Values from experiment

LiF (at 1 MHz, 353 K) | lab-measured | static permittivity 9.1
LiNbO3 (unclamped, along c) | lab-measured | static permittivity 28
Bi4Ge3O12 (I-43d, eulytine) | lab-measured | static permittivity 16
Al2O3 (ceramic, hot pressed, microwave to millimetre-wave) | lab-measured | static permittivity 9.6
CdTe (approximate, 298 K) | lab-measured | static permittivity 11
GaS (in the basal plane) | lab-measured | static permittivity 10
InSb (298 K) | lab-measured | static permittivity 18
SiO2 (quartz, X-cut, free (constant stress), along a) | lab-measured | static permittivity 4.5
Si (at 10 GHz, high resistivity, 298 K) | lab-measured | static permittivity 12
PbMg0.25Mn0.25W0.5O3 (ceramic, monoclinic perovskite, 293 K) | lab-measured | static permittivity 300
Bi3.96Ce0.04Ti2.94W0.03Ta0.03O12 (ceramic, at 1 MHz, 298 K) | lab-measured | static permittivity 150
Mg0.7Al2.2O4 (ceramic, spinel, microwave frequency) | lab-measured | static permittivity 7.7
CdSe | lab-measured | static permittivity 9.4
Be3Al2Si6O18 (P6/mcc, beryl, in the basal plane, 298 K) | lab-measured | static permittivity 7
Ca3(VO4)2 (R3c, II, trigonal, at 10 MHz, along a, 293 K) | lab-measured | static permittivity 17
GaN (wurtzite) | lab-measured | static permittivity 9.6
CdSe (hexagonal) | lab-measured | static permittivity 10
SiO2 (amorphous, fused quartz, microwave substrate data) | lab-measured | static permittivity 3.8
LiGaO2 (mm2, clamped, along c) | lab-measured | static permittivity 8.5
LiNbO3 (ferroelectric, 3m, unclamped (constant stress), along c) | lab-measured | static permittivity 32
BaCe2Ti4O12 (ceramic, at 1 MHz) | lab-measured | static permittivity 90
Ca0.35La0.65Ti0.35Al0.65O3 (perovskite, at microwave frequency) | lab-measured | static permittivity 37
Al2O3 (sapphire, along c) | lab-measured | static permittivity 11
MgO (Fm-3m, rock-salt, approximate value) | lab-measured | static permittivity 10